{"formula": "Au (polycrystal, for Fe, 974 to 1221 K)", "source": "experimental", "activation energy of diffusion [kcal/mol]": 42}
{"formula": "Ni0.87Cu0.13 (for Ni, 1327 to 1633 K)", "source": "experimental", "activation energy of diffusion [kcal/mol]": 75}
{"formula": "Co (ε, chemical diffusion, 5 atm H2, for H, 473 to 673 K)", "source": "experimental", "activation energy of diffusion [kcal/mol]": 14}
{"formula": "W (Im-3m, polycrystal, bcc, for W, 2073 to 2676 K)", "source": "experimental", "activation energy of diffusion [kcal/mol]": 140}
{"formula": "Ca3Si2O7 (for Ca)", "source": "experimental", "activation energy of diffusion [kcal/mol]": 73}
{"formula": "Zr (polycrystal, alpha, for Ta, 973 to 1073 K)", "source": "experimental", "activation energy of diffusion [kcal/mol]": 70}
{"formula": "Pd0.9Cu0.1 (for T)", "source": "experimental", "activation energy of diffusion [kcal/mol]": 5.4}
{"formula": "Ti (polycrystal, β, first of two Arrhenius terms, for Sn, 1223 to 1873 K)", "source": "experimental", "activation energy of diffusion [kcal/mol]": 32}
{"formula": "Nb0.82U0.18 (interdiffusion, for Nb-U, 1673 to 1873 K)", "source": "experimental", "activation energy of diffusion [kcal/mol]": 140}
{"formula": "SiO2 (amorphous, type 3 silica, for Na, 1013 to 1473 K)", "source": "experimental", "activation energy of diffusion [kcal/mol]": 35}
{"formula": "Ti (polycrystal, β, second of two Arrhenius terms, for Sn, 1223 to 1873 K)", "source": "experimental", "activation energy of diffusion [kcal/mol]": 69}
{"formula": "La (for La)", "source": "experimental", "activation energy of diffusion [kcal/mol]": 41}